composition	zone-centre LO phonon (experimental) [cm⁻¹]
CdS0.27Se0.73 (E1, upper of two modes, in the basal plane)	286
AgF	320
ZnO (P63mc, film, wurtzite, A1, three-layer nanocrystalline film)	577.69
SiC (F-43m, film, 3C, layer on 6H-SiC substrate, weak broad peak)	978.6
GaAs (F-43m, zincblende)	292
GaP (F-43m, zincblende, 298 K)	402
BP (F-43m, zincblende)	827
AlN (F-43m, zincblende)	897
ZnS0.015Se0.985 (S-like (ZnS-like) mode of two-mode mixed crystal)	299
MgO (cubic, 298 K)	718
ZnO (P63mc, wurtzite, E1)	593
CdTe (F-43m, zincblende, 300 K)	168